Experimental results

Experiment gives Si (heat of atomization) a cohesive energy of 456 kJ/mol. Experiment gives As (grey, trigonal, atomization enthalpy at 298 K, 298 K) a cohesive energy of 288.7 kJ/mol. Experiments find that Ge (0 K) has a cohesive energy of 369.2 kJ/mol. Experiment gives Rb (Im-3m, bcc, sublimation enthalpy near room temperature) a cohesive energy of 87.5 kJ/mol. Experiment gives La a cohesive energy of 430.5 kJ/mol. Experiment gives GaSb (F-43m, zincblende, atomization enthalpy from thermochemical data, 298 K) a cohesive energy of 584 kJ/mol. Experiment gives Rb (standard atomisation enthalpy at 298 K, 298 K) a cohesive energy of 82 kJ/mol. Experiment gives Na2Cr2O7 (enthalpy of atomisation at 298 K, 298 K) a cohesive energy of 4730.6 kJ/mol. Experiments find that Lu (standard enthalpy of atomization) has a cohesive energy of 428 kJ/mol. Experiments find that Pd (enthalpy of atomization at 298 K, 298 K) has a cohesive energy of 378.2 kJ/mol. Experiment gives Ag (Fm-3m, fcc, heat of sublimation) a cohesive energy of 285.09 kJ/mol. Experiments find that Zr (standard atomisation enthalpy) has a cohesive energy of 611 kJ/mol.